Measured properties

Experiments find that Sr0.5Ca0.5Zr4P6O24 (NaZr2P3O12 (NZP) type, along c) has a linear thermal expansion coefficient of 1.1 10⁻⁶/K.
Experiment gives TiO2 (P42/mnm, rutile, along a, 1173 K) a linear thermal expansion coefficient of 8.7 10⁻⁶/K.
Experiment gives ZnS (polycrystal, standard CVD) a linear thermal expansion coefficient of 7.85 10⁻⁶/K.
Experiments find that LaB6 (Pm-3m, CaB6 type) has a linear thermal expansion coefficient of 6.4 10⁻⁶/K.